Laboratory data

By experiment, one obtains for KF (Fm-3m, rocksalt, isothermal, from compiled elastic constants, 298 K) a bulk modulus of 30 GPa.